{"formula": "Pb3Sn4FeSb2S14 (at 580 nm, cylindrite, R2, higher of two polarisations)", "source": "experimental", "reflectance [%]": 35.4}
{"formula": "Os (at 400 nm, native osmium, natural mineral, mean over measurements, unpolarised, in air)", "source": "experimental", "reflectance [%]": 61.2}
{"formula": "Cu (film, at 650 nm, freshly evaporated opaque film)", "source": "experimental", "reflectance [%]": 96.6}
{"formula": "Cu5FeS4 (at 420 nm, bornite)", "source": "experimental", "reflectance [%]": 19}
{"formula": "Pb5Sb4S11 (at 700 nm, boulangerite, maximum)", "source": "experimental", "reflectance [%]": 37}
{"formula": "CoAsS (P213, cobaltite, green light)", "source": "experimental", "reflectance [%]": 52}
{"formula": "Cu3AsS4 (at 464 nm, enargite, natural mineral, As partly replaced by Sb, least principal value)", "source": "experimental", "reflectance [%]": 27.3}
{"formula": "Au (film, at 950 nm)", "source": "experimental", "reflectance [%]": 98.1}
{"formula": "Cd (at 554 nm)", "source": "experimental", "reflectance [%]": 73}
{"formula": "FeAsS (P21/c, at 580 nm, arsenopyrite, R1, polarised, polished section)", "source": "experimental", "reflectance [%]": 50.5}
{"formula": "Cu5As2 (at 700 nm, koutekite, R1 of anisotropic polished section)", "source": "experimental", "reflectance [%]": 34}
{"formula": "Al (film, at 1060 nm, evaporated film, 298 K)", "source": "experimental", "reflectance [%]": 94}